Values from experiment

Measurements on (ZrO2)0.92(Y2O3)0.08 (Fm-3m, ceramic, cubic fluorite, 298 to 1273 K) yield a linear thermal expansion coefficient of 10.5 10⁻⁶/K. By experiment, one obtains for Na3Zr2Si2PO12 (NaSICON, along a, 298 to 1263 K) a linear thermal expansion coefficient of 3.86 10⁻⁶/K. By experiment, one obtains for Nb2N (approximate value, 294 to 1272 K) a linear thermal expansion coefficient of 3.2 10⁻⁶/K. Measurements on Mg2Si2O6 (orthoenstatite, mean from room temperature, along b) yield a linear thermal expansion coefficient of 15.4 10⁻⁶/K. By experiment, one obtains for SiO2 (siliceous faujasite, 25 to 573 K) a linear thermal expansion coefficient of -4.2 10⁻⁶/K. By experiment, one obtains for Si3N4 (α, 273 to 1673 K) a linear thermal expansion coefficient of 2.7 10⁻⁶/K. Measurements on Sn (83 to 273 K) yield a linear thermal expansion coefficient of 22.32 10⁻⁶/K. Measurements on RbI (Fm-3m, NaCl structure, 600 K) yield a linear thermal expansion coefficient of 46.3 10⁻⁶/K. By experiment, one obtains for LaCo0.2Fe0.8O3 (oxygen-nonstoichiometric (3-delta), 373 to 773 K) a linear thermal expansion coefficient of 13.1 10⁻⁶/K. Measurements on Ti (polycrystal, hcp, 200 K) yield a linear thermal expansion coefficient of 7.75 10⁻⁶/K. Measurements on Al2O3 (R-3c, ceramic, α, 523 to 873 K) yield a linear thermal expansion coefficient of 7.07 10⁻⁶/K. Measurements on Mg (P63/mmc, hcp (A3), mean, 293 to 573 K) yield a linear thermal expansion coefficient of 27.9 10⁻⁶/K. By experiment, one obtains for Al2O3 (R-3c, ceramic, α, 99.9% pure, grain size 15-45 um, 298 to 1273 K) a linear thermal expansion coefficient of 8.3 10⁻⁶/K. By experiment, one obtains for Zn (approximate, along c, 298 K) a linear thermal expansion coefficient of 60 10⁻⁶/K. Measurements on Se (polycrystal, 293 to 373 K) yield a linear thermal expansion coefficient of 22.9 10⁻⁶/K. Measurements on Se (polycrystal, hexagonal) yield a linear thermal expansion coefficient of 27 10⁻⁶/K. By experiment, one obtains for LaCo0.5Ti0.5O2.91 (Pnma, ceramic, orthorhombic perovskite, reduced oxygen-deficient phase, measured in 5% H2/95% N2) a linear thermal expansion coefficient of 12.63 10⁻⁶/K. Measurements on CdS (hexagonal, along c) yield a linear thermal expansion coefficient of 4 10⁻⁶/K. Measurements on SiC (P63mc, 6H, in the basal plane, 300 to 1350 K) yield a linear thermal expansion coefficient of 4.5 10⁻⁶/K. By experiment, one obtains for GaP (cubic) a linear thermal expansion coefficient of 5.3 10⁻⁶/K. Measurements on W (273 to 2273 K) yield a linear thermal expansion coefficient of 5.15 10⁻⁶/K. By experiment, one obtains for Pd (mean, from total elongation 0-100 °C, 273 to 373 K) a linear thermal expansion coefficient of 11.9 10⁻⁶/K. Measurements on Mg1.40Fe0.60SiO4 (olivine, natural sample, along a, 293 to 973 K) yield a linear thermal expansion coefficient of 9.5 10⁻⁶/K. Measurements on Pb (commercial purity (chemical lead)) yield a linear thermal expansion coefficient of 29.5 10⁻⁶/K. Measurements on Al2O3 (ceramic, 99% alumina ceramic, 313 to 673 K) yield a linear thermal expansion coefficient of 6.8 10⁻⁶/K. By experiment, one obtains for Sn (body-centred tetragonal, 293 K) a linear thermal expansion coefficient of 22 10⁻⁶/K. By experiment, one obtains for V (Im-3m, bcc, 473 to 1273 K) a linear thermal expansion coefficient of 8.95 10⁻⁶/K. Measurements on Mo2B (298 to 773 K) yield a linear thermal expansion coefficient of 5 10⁻⁶/K. By experiment, one obtains for CaO a linear thermal expansion coefficient of 13.1 10⁻⁶/K. By experiment, one obtains for CrB2 (293 to 1473 K) a linear thermal expansion coefficient of 11.2 10⁻⁶/K. Measurements on Al2O3 (ceramic, 99.99% purity, 293 to 1273 K) yield a linear thermal expansion coefficient of 8.5 10⁻⁶/K. Measurements on CaSO4(H2O)2 (gypsum, 273 to 373 K) yield a linear thermal expansion coefficient of 25 10⁻⁶/K.